Measured properties

compound	refractive index (experimental)
MgSO4(H2O)4 (at 589 nm, starkeyite, greatest principal value)	1.497
NaH2PO4 (at 589 nm, middle principal value)	1.507